Values from experiment

As measured, ZnO (film, direct, degenerately Al-doped, Burstein-Moss shifted, transmission and reflection) is found to have an optical gap of 3.72 eV.
As measured, IrSe2 (direct, approximate, 300 K) is found to have an optical gap of 1.0 eV.
RhSe2 (Pnma, polycrystal, IrSe2 structure, n-type) was studied experimentally, and its optical gap equals 0.6 eV.
As measured, EuSe (absorption edge, Eu 4f to 5d, 300 K) is found to have an optical gap of 1.85 eV.
As measured, LiNbO3 (film, direct, polycrystalline, RF magnetron sputtered, as deposited, optical absorption) is found to have an optical gap of 4.2 eV.
CuInSe2 (I-42d, film, chalcopyrite, direct allowed, approximate value, Se-rich precursor heated at 400 °C, Tauc plot) was studied experimentally, and its optical gap equals 1.0 eV.
Bi2MoO6 (powder, orthorhombic, Tauc plot, exponent 0.5, transition taken as direct, nanosheet powder, UV-vis diffuse reflectance) was studied experimentally, and its optical gap equals 2.67 eV.
As measured, (BN)0.983(C2)0.017 (film, hexagonal, excitonic absorption edge, optical absorption Tauc plot) is found to have an optical gap of 5.7 eV.
ZnS (literature value) was studied experimentally, and its optical gap equals 3.68 eV.
CeOs4Sb12 (filled skutterudite, optical) was studied experimentally, and its optical gap equals 0.03 eV.
As measured, Zn2TiO4 (powder, cubic inverse spinel, direct Tauc plot, phase assigned within multiphase powder, diffuse reflectance Tauc plot) is found to have an optical gap of 3.44 eV.
Cu2ZnGeS4 (Pmn21, powder, wurtz-stannite, direct-transition Tauc plot, synthesized with 10% sulfur excess, diffuse reflectance, 298 K) was studied experimentally, and its optical gap equals 2.25 eV.